- Ba2Fe30O46 (X-type hexagonal ferrite): unit cell (experimental) a = 5.88 Å, c = 84.11 Å
- CsPd2F5 (CsPd2F5 type): unit cell (experimental) a = 6.534 Å, b = 7.811 Å, c = 10.774 Å